composition	unit cell (lab-measured)
LiAlSi2O6 (high-temperature quartz type (β-eucryptite type) solid solution, from natural spodumene, hexagonal cell with doubled c axis)	a = 5.225 Å, c = 10.92 Å
CdS (P63mc, wurtzite)	a = 4.14 Å, c = 6.75 Å
Ta2N (P63mc, γ, hexagonal)	a = 3.042 Å, c = 4.909 Å
LiAlSi4O10 (petalite)	a = 11.32 Å, b = 5.14 Å, c = 7.62 Å
TiC	a = 4.3 Å
As2O3 (claudetite)	b = 12.9 Å, c = 4.53 Å
Sr0.5Ca0.5CuO2 (film, tetragonal, epitaxial on SrTiO3(001), grown at 700 °C)	c = 3.32 Å
CdS (F-43m, zincblende, 298 K)	a = 5.81 Å
Ag0.5Pb3Sb0.5Te4 (cubic)	a = 6.417 Å
Ag2Te (α, monoclinic)	a = 8.18 Å, b = 4.48 Å, c = 8.09 Å
CaC2O4(H2O)2 (I4/m, powder, weddellite)	a = 12.341 Å, c = 7.356 Å
Cu5LuS4 (hexagonal Cu5RTe4 type)	a = 11.59 Å, c = 6.42 Å
K2ThF6 (β1)	a = 6.58 Å, c = 3.82 Å
Cu5.33In2.29Sb1.71 (orthorhombic)	a = 10.181 Å, b = 8.456 Å, c = 7.377 Å
Zr(Al0.75Fe0.25)2 (P63/mmc, C14)	a = 5.232 Å, c = 8.516 Å
Na	a = 4.225 Å
La2NiO4.11 (I4/mmm, tetragonal cell, rounded values)	a = 3.8 Å, c = 12.7 Å
KAl2(AlSi3O10)(OH)2 (powder, 1M muscovite, synthetic, from 060 spacing, partially ordered, 293 K)	b = 9 Å
K20Ga6Sb12.66 (hexagonal)	a = 17.8 Å, c = 5.438 Å
La (α hcp)	a = 3.77 Å, c = 12.16 Å
HfSe2 (along c)	c = 6.16 Å
Cu3Pd (Pm-3m, L1_2 (AuCu3 type), composition approximate)	a = 3.7 Å
K4(H2O)4GeTe4 (monoclinic, 203 K)	a = 19.43 Å, b = 7.413 Å, c = 13.845 Å
RbB(CN)4 (tetragonal)	a = 7.135 Å, c = 14.82 Å